Experimental results

MgCl2(H2O)6 (bischofite, 298.15 K) was studied experimentally, and its standard entropy equals 366 J/(mol K).
SnBr2 (298.15 K) was studied experimentally, and its standard entropy equals 153 J/(mol K).
CaO (298.15 K) was studied experimentally, and its standard entropy equals 38 J/(mol K).
Nd6WO12 was studied experimentally, and its standard entropy equals 542 J/(mol K).
As measured, NH4I is found to have a standard entropy of 117 J/(mol K).
PbO (P4/nmm, litharge, 298.15 K) was studied experimentally, and its standard entropy equals 66 J/(mol K).
As measured, GeS (orthorhombic) is found to have a standard entropy of 71 J/(mol K).
Ag2SO4 (Fddd, orthorhombic, 298 K) was studied experimentally, and its standard entropy equals 200 J/(mol K).
As measured, YN (298 K) is found to have a standard entropy of 38 J/(mol K).
As measured, Sn (gray, 298 K) is found to have a standard entropy of 45 J/(mol K).
ZnS (hexagonal, 298.15 K) was studied experimentally, and its standard entropy equals 58 J/(mol K).
Ta2Si (298 K) was studied experimentally, and its standard entropy equals 105 J/(mol K).
As measured, Ca2SiO4 (orthorhombic) is found to have a standard entropy of 120 J/(mol K).
As measured, MgCl2 (298 K) is found to have a standard entropy of 90 J/(mol K).
As measured, BiSe (298.15 K) is found to have a standard entropy of 101 J/(mol K).
As measured, MgSO4(H2O)1 (amorphous, 298 K) is found to have a standard entropy of 138 J/(mol K).
As measured, MgS (298.15 K) is found to have a standard entropy of 50 J/(mol K).
Nd (P63/mmc, dhcp, 298 K) was studied experimentally, and its standard entropy equals 72 J/(mol K).
BaSe (Fm-3m, B1, 298.15 K) was studied experimentally, and its standard entropy equals 91 J/(mol K).
As measured, KAl2AlSi3O10(OH)2 (muscovite, 298 K) is found to have a standard entropy of 293 J/(mol K).
As measured, InSb (298 K) is found to have a standard entropy of 88 J/(mol K).
TiF4 (298 K) was studied experimentally, and its standard entropy equals 131 J/(mol K).
ZnFe2O4 was studied experimentally, and its standard entropy equals 152 J/(mol K).
As measured, AlO(OH) (diaspore, 298 K) is found to have a standard entropy of 35 J/(mol K).
B was studied experimentally, and its standard entropy equals 5.8 J/(mol K).
MgCl2 (rhombohedral, 298 K) was studied experimentally, and its standard entropy equals 90 J/(mol K).
As measured, PbCl2 (298.15 K) is found to have a standard entropy of 136 J/(mol K).
As measured, MgSiO3 (Pbca, 298 K) is found to have a standard entropy of 66 J/(mol K).
ZnSe (F-43m, zincblende, 298 K) was studied experimentally, and its standard entropy equals 66 J/(mol K).
As measured, Cr2N (hexagonal, 298 K) is found to have a standard entropy of 65 J/(mol K).
FeOOH (goethite, 298.15 K) was studied experimentally, and its standard entropy equals 60 J/(mol K).
As measured, CaSiO3 (pseudowollastonite, 298 K) is found to have a standard entropy of 86 J/(mol K).